Measured properties

By experiment, one obtains for Si (intrinsic) a band gap of 1.17 eV.
By experiment, one obtains for CsAgTeS3 (β-KAgTeS3 type) a band gap of 2.4 eV.
By experiment, one obtains for KBr (Fm-3m, NaCl structure) a band gap of 7.49 eV.
Measurements on SiC (F-43m, β, excitonic gap, 4.2 K) yield a band gap of 2.39 eV.
By experiment, one obtains for AgBr (indirect) a band gap of 2.68 eV.
Measurements on ZnTe (direct, 298 K) yield a band gap of 2.2 eV.
By experiment, one obtains for Si0.8Ge0.2 a band gap of 1.0 eV.
By experiment, one obtains for Ga0.39In0.61As (polycrystal, direct, n = 5e16 to 2.5e18 cm-3, photoconductivity, 210 K) a band gap of 0.67 eV.